Experimental results

In the laboratory, Ti2Ba(P2O7)2 shows a unit cell of a = 10.68 Å, b = 10.56 Å, c = 9.83 Å. In the laboratory, CaTiO3 (Pm-3m, cubic perovskite) shows a unit cell of a = 3.9 Å. According to lab measurements, Sm6Ge2.5S14 (hexagonal) has a unit cell of a = 9.94 Å, c = 5.82 Å. According to lab measurements, SrTiO3 (film, laser-ablated strained film on (100) LaAlO3, as-deposited) has a unit cell of a = 3.9 Å, b = 3.91 Å, c = 3.9 Å. According to lab measurements, K2Hg3Ge2Se8 (orthorhombic) has a unit cell of a = 19.85 Å, b = 10 Å, c = 8.61 Å. According to lab measurements, CO (cubic) has a unit cell of a = 5.64 Å. According to lab measurements, LaAlO3 (R-3c, trigonal) has a unit cell of a = 5.39 Å, c = 13.19 Å. In the laboratory, FeSiF6(H2O)6 (P-3, above 240 K, average structure with periodic antiphase) shows a unit cell of a = 9.62 Å, c = 9.68 Å. According to lab measurements, NaCeTiNbO6F (Fd-3m, pyrochlore) has a unit cell of a = 10.37 Å. In the laboratory, MnS (P63mc, γ, wurtzite, 298 K) shows a unit cell of c = 6.44 Å. In the laboratory, Ac2S3 (cubic, Ce2S3 type) shows a unit cell of a = 8.97 Å. According to lab measurements, Na2Zr(PO4)(CO3)(OH)(H2O)2 (voggite, I2/m setting) has a unit cell of a = 12.25 Å, b = 6.56 Å, c = 11.76 Å.